Experimental results

Experiment gives (Sb7Se8)(GaCl4)2(Ga2Cl7)3 (triclinic, 100 K) a unit cell of a = 10.851 Å, b = 15.503 Å, c = 18.932 Å.
Experiment gives PbBi2S4 (galenobismutite, synthetic) a unit cell of a = 11.73 Å, b = 14.47 Å, c = 4.08 Å.
Experiment gives Zn70Mg12Dy18 ((Zn,Mg)4RE type, hexagonal) a unit cell of a = 14.3 Å, c = 14 Å.
Experiments find that Ca2Ni(PO4)2(H2O)2 (cassidyite) has a unit cell of a = 5.71 Å, c = 5.41 Å.
Experiments find that Mg2SnS4 (orthorhombic) has a unit cell of a = 12.93 Å.
Experiments find that ZnO (film, epitaxial on c-plane sapphire with ZnO buffer) has a unit cell of c = 5.21 Å.
Experiment gives Pd0.35Ni0.65Si (orthorhombic, bulk) a unit cell of a = 5.78 Å, b = 5.33 Å, c = 3.32 Å.
Experiment gives Zr0.2Ce0.8O2 (cubic, hydrothermally treated at 1400 C) a unit cell of a = 5.358 Å.
Experiment gives TbCo2Si2 (I4/mmm, powder, ThCr2Si2 type) a unit cell of a = 3.901 Å, c = 9.797 Å.
Experiment gives Eu (Im-3m, bcc, 98-99% pure) a unit cell of a = 4.606 Å.
Experiments find that AlLi3N2 (distorted antifluorite superstructure (cI96)) has a unit cell of a = 9.48 Å.
Experiments find that NaNbO3 (powder, orthorhombic, Pbcm, 573 K) has a unit cell of a = 5.533 Å, b = 5.563 Å, c = 15.645 Å.
Experiments find that Cu3Sn (ε', orthorhombically deformed A3, approximate composition) has a unit cell of a = 9.93 Å, b = 5.5 Å.
Experiments find that Sm5Si3O12N (P63, apatite type) has a unit cell of a = 9.517 Å, c = 6.981 Å.
Experiment gives NbO2 (powder, rutile type) a unit cell of a = 4.84 Å, c = 2.99 Å.
Experiments find that Ru(NH3)5N2Br2 (cubic) has a unit cell of a = 10.41 Å.
Experiments find that AgCd (Pm-3m, β' (B2), stable below 210 °C) has a unit cell of a = 3.332 Å.
Experiments find that CrB4 (orthorhombic) has a unit cell of a = 4.744 Å, b = 5.477 Å, c = 2.866 Å.
Experiment gives YbAlZn11O14 (R-3m, (1,11)-type) a unit cell of a = 3.273 Å, c = 102.6 Å.
Experiments find that SiO2 (α-quartz) has a unit cell of a = 4.9 Å, c = 5.397 Å.
Experiments find that TiO2 (brookite) has a unit cell of a = 9.16 Å, b = 5.45 Å, c = 5.15 Å.
Experiment gives Zr (Im-3m, bcc, high-temperature phase, above 862 C) a unit cell of a = 3.609 Å.
Experiment gives N2 (P63/mmc, β, hcp, 45 K) a unit cell of a = 4.039 Å.
Experiment gives Sr (Im-3m, bcc, 887 K) a unit cell of a = 4.849 Å.
Experiments find that Ho (P63/mmc, hcp, 298 K) has a unit cell of a = 3.583 Å, c = 5.629 Å.
Experiment gives K8Sm2(SO4)7 (powder, compound's identity marked as doubtful) a unit cell of a = 6.91 Å, b = 8.6 Å, c = 12.65 Å.
Experiments find that Si5.347Al0.653O0.653N7.347 (ceramic, β-SiAlON, phase in hot-pressed SiAlON/BAS ceramic, z from source) has a unit cell of a = 7.623 Å, c = 2.922 Å.
Experiments find that SmSbTe3 (R-3m, Bi2Te2S type) has a unit cell of a = 4.46 Å, c = 30.2 Å.
Experiment gives Cs (Im-3m, bcc) a unit cell of a = 6.067 Å.
Experiment gives Mg6Fe2(CO3)(OH)16(H2O)4 (pyroaurite) a unit cell of a = 6.219 Å, c = 46.83 Å.
Experiment gives Fe (Im-3m, bcc, 298 K) a unit cell of a = 2.867 Å.
Experiment gives VB2 (P6/mmm, C32) a unit cell of a = 3.01 Å, c = 3.07 Å.